compound	formation enthalpy (experimental) [kJ/mol]
UOBr2 (298 K)	-973.6
Ce2(SO4)3(H2O)5 (298 K)	-5471
PrH2 (298 K)	-200
FeS (α, 298 K)	-101.67
Ag2FeSnS4 (298 K)	-330.18
MoCl4 (298 K)	-476.7
SbOCl (monoclinic, 298 K)	-380.7
Tl5Te2Br (298 K)	-344.5